Experimental results

Experiments find that TiO2 (rutile type, four of the six M-X bonds, for Ti-O) has a bond length of 1.949 Å. Experiment gives Th0.21Pd0.79 (Pm-3m, powder, L1_2 (Cu3Au type), for Th-Pd) a bond length of 2.913 Å. Experiments find that Mg2SiO4 (modified spinel (β), average over polyhedra, for Mg-O, 298 K) has a bond length of 2.081 Å. Experiments find that BiF3 (Fm-3m, for Bi-F) has a bond length of 2.56 Å. Experiments find that BaTiO3 (P63/mmc, hexagonal, shortest, Ba(2) site, for Ba-O) has a bond length of 2.78 Å. Experiment gives FeSiF6(H2O)6 (corrected for thermal motion, for O-H) a bond length of 0.92 Å. Experiment gives Cu(NH3)4(CuBr2)2 (I4/mmm, Cu(II) site, for Cu-N) a bond length of 2 Å. Experiment gives BaMnF4 (Cmc21, shortest of several Mn-F distances, for Mn-F, 298 K) a bond length of 2.037 Å. Experiment gives ErSb (Fm-3m, NaCl type (B1), for Er-Sb) a bond length of 3.048 Å. Experiments find that Po (β, rhombohedral, for Po-Po, 348 K) has a bond length of 3.359 Å. Experiments find that Zn (P63/mmc, hcp, for Zn-Zn, 298 K) has a bond length of 2.665 Å. Experiment gives Ti3P (Ti3P type (tP32), shortest Ti-Ti distance, for Ti-Ti) a bond length of 2.78 Å. Experiments find that AlP (F-43m, sphalerite (B3), for Al-P) has a bond length of 2.367 Å. Experiments find that CaTh(PO4)2 (brabantite, mean first-shell Th-O distance, for Th-O) has a bond length of 2.48 Å. Experiments find that MgSO4 (Cmcm, NiSO4 type, shortest metal-oxygen distance in octahedron, for Mg-O) has a bond length of 2.01 Å. Experiment gives CrSe (P63/mmc, NiAs type, for Cr-Cr) a bond length of 3 Å.